Values from experiment

## Na (low reliability, 90 K)
Experimental results
shear modulus: 3.4 GPa